Si ((111) face, epitaxial MBE silicide film, Si-deficient ErSi2-x, with ErSi2, 77 K) | experimental | Schottky barrier for electrons 0.28 eV
CdS (with Au, 300 K) | experimental | Schottky barrier for electrons 0.78 eV
SiC (F-43m, film, (100) face, 3C, unintentionally doped n-type, with Au) | experimental | Schottky barrier for electrons 1.15 eV
ZrO2 (film, ALD film on (100) Si, with Cu) | experimental | Schottky barrier for electrons 3.25 eV